Laboratory data

## K2FeF5 (powder, for Fe, 77 K)
Measured results
quadrupole splitting: 0.7 mm/s

## KFe4S3(NO)7 (Fe(I) site, one of four Fe, for Fe)
Measured results
quadrupole splitting: 0.836 mm/s

## FeN0.111 (austenite (fcc), Fe with 1 N in first shell, none in second; ordered-structure fit, for Fe)
Measured results
quadrupole splitting: 0.67 mm/s

## Fe0.941O (Fm-3m, NaCl structure, for Fe, 300 K)
Measured results
quadrupole splitting: 0.3 mm/s

## FeS2 (Pnnm, marcasite, for Fe)
Measured results
quadrupole splitting: 0.506 mm/s

## Fe4(OH)8Cl(H2O)1.5 (chloride green rust, Fe2+ site, second of two, for Fe, 78 K)
Measured results
quadrupole splitting: 2.6 mm/s

## SnO (black, tetragonal, for Sn)
Measured results
quadrupole splitting: 1.45 mm/s

## Mg0.12Fe0.85Ca0.02SiO3 (orthopyroxene, Fe2+ at M1 site, for Fe, 77 K)
Measured results
quadrupole splitting: 3.1 mm/s